| composition | birefringence, experimental |
|---|---|
| YPO4 (at 589 nm, xenotime) | 0.095 |
| Be3Al2Si6O18 (P6/mcc, at 589 nm, beryl, natural aquamarine variety) | 0.006 |
| Mg(OH)2 (brucite, optically positive) | 0.021 |
| Zn4Si2O7(OH)2(H2O) (at 589 nm, hemimorphite, gamma minus alpha) | 0.022 |
| Al2O3 (at 400 nm, sapphire) | 0.0085 |
| SiO2 (β-quartz (high temperature), high-temperature phase) | 0.007 |
| LiAl(PO4)F (at 589 nm, amblygonite) | 0.03 |
| FeCO3 (at 589 nm, siderite) | 0.24 |
| Al2SiO5 (P-1, at 589 nm, kyanite) | 0.015 |
| LiNbO3 (at 100 to 150 GHz, 300 K) | 1.57 |
| MgSiO3 (at 589 nm, enstatite, natural gem mineral) | 0.009 |
| KSrCO3F (at 1064 nm) | 0.1049 |
| Be2SiO4 (R-3, phenakite) | 0.016 |
| Be3Al2Si6O18 (P6/mcc, beryl, synthetic hydrothermal aquamarine, Fe-doped, contains water) | 0.008 |
| AlBeSiO4(OH) (at 589 nm, euclase, natural mineral) | 0.02 |
| Be3Al2Si6O18 (at 589 nm, beryl, emerald, average figure) | 0.006 |
| KH2PO4 (at 532 nm) | 0.042 |
| CaB2Si2O8 (at 589 nm, danburite, approximate, yellow natural gem) | 0.006 |
| Ca2SiO4 (at 589 nm, larnite) | 0.023 |
| ZrSiO4 (I41/amd, at 589 nm, zircon, hyacinth variety) | 0.062 |
| Be4Si2O7(OH)2 (bertrandite) | 0.027 |
| BaTiO3 (at 546.1 nm, tetragonal) | 0.072 |
| NaAl3Si3O10(OH)2 (at 589 nm, paragonite) | 0.03 |
| CaMnSiO4 (Pnma, at 589 nm, glaucochroite, olivine type, natural mineral) | 0.051 |